Laboratory data

composition	unit cell (lab-measured)
SiO2 (quartz)	a = 4.9 Å, c = 5.39 Å
PtPb (P63/mmc, B8_1)	a = 4.26 Å, c = 5.47 Å
Na2KSb (Fm-3m, film, DO3 type, cubic, in multialkali photocathode)	a = 7.73 Å
Pr2OSe2 (monoclinic)	a = 8.82 Å, b = 7.329 Å, c = 7.329 Å